Reported measurements

By experiment, one obtains for K0.455Na0.455Li0.09Nb0.91Bi0.09O3 (ceramic, perovskite, monoclinic cell) a unit cell of a = 3.97 Å, b = 3.957 Å, c = 3.994 Å. Measurements on U3Si2 (ε, tetragonal) yield a unit cell of a = 7.33 Å, c = 3.9 Å. Measurements on AlPO4 (hexagonal) yield a unit cell of a = 4.94 Å, c = 10.96 Å. Measurements on NH4ClO2 (F5_4 type) yield a unit cell of a = 6.32 Å. By experiment, one obtains for ZnTe (F-43m, sphalerite) a unit cell of a = 6.108 Å. By experiment, one obtains for Ni(NH3)6(ClO4)2 (J1_1 (K2PtCl6 type)) a unit cell of a = 11.43 Å. By experiment, one obtains for La4NiS7 (tetragonal K2NiF4 type) a unit cell of c = 16.334 Å. By experiment, one obtains for Pb2Bi2Te5 (hexagonal) a unit cell of a = 4.46 Å, c = 17.5 Å. By experiment, one obtains for KAl3Si3O10(OH)2 (muscovite 2M1) a unit cell of a = 5.189 Å, b = 8.995 Å, c = 20.097 Å. By experiment, one obtains for BN (P63/mmc, hexagonal B12) a unit cell of a = 2.52 Å, c = 6.7 Å. Measurements on ZnCr2O4 (spinel) yield a unit cell of a = 8.327 Å. By experiment, one obtains for KCl (Fm-3m, NaCl type) a unit cell of a = 6.23 Å. By experiment, one obtains for Pb14.6Sb14.4O0.2S36 (chovanite, monoclinic) a unit cell of c = 34.223 Å. Measurements on Na3FeCO3PO4 (sidorenkite type) yield a unit cell of a = 8.95 Å, b = 6.61 Å, c = 5.16 Å. By experiment, one obtains for PoO2 (Fm-3m, α, cubic fluorite type, 83 K) a unit cell of a = 5.626 Å. Measurements on Ba2BiInS5 yield a unit cell of a = 4.254 Å, b = 18.252 Å, c = 12.685 Å.